| Crystal | $E_g$ (eV) |
|---|---|
| CaPtAs | 0 |
| PuPt₃ | 0 |